Task: give the experimental result for Nb0.1V0.5Ti0.4 (Im-3m, β (bcc)).
Answer: unit cell a = 3.149 Å